Reported measurements

In the laboratory, Cu5FeS4 (bornite, tetragonal (low form)) shows a unit cell of c = 21.88 Å.

According to lab measurements, Al2Si4O10(OH)2 (pyrophyllite, monoclinic) has a unit cell of a = 5.15 Å, b = 8.9 Å, c = 18.55 Å.